Values from experiment

formula	Young's modulus (experimental) [GPa]
Hf (typical value, varies with source and treatment)	137.9
Mg (P63/mmc, hcp)	44.1
Al (electrical conductor grade, wrought, annealed, 298 K)	68.9
Ni0.51Ti0.49 (polycrystal, austenite, uniaxial loading, strain up to 0.001, 322.5 K)	66.9
Ag (polycrystal, 99.99% pure plate, 77 K)	73.9
GaAs (along [011], 300 K)	121.3
Al2O3 (ceramic, sintered, 99.5% pure, density 3.90 g/cm3)	372
Cd (polycrystal, cast rod)	49.92
H2O (P63/mmc, ice I (hexagonal), 263 K)	9.48
Si (film, polysilicon film, approximate)	160
WC (approximate, 298 K)	688
Fe (along [110])	211
Mg (polycrystal, extruded, 99.5% purity)	42.6
V2AlC (polycrystal)	277
KCl (polycrystal, cubic, polycrystalline average calculated from single-crystal elastic data, 293 K)	25
Au (derived from single-crystal elastic compliances, along [111])	116.7